The accepted value for the forbidden gap of Ag2BaSiSe4 is around 1.83 eV. The forbidden gap of Ba2In2Si3O10S is approximately 4.64 eV.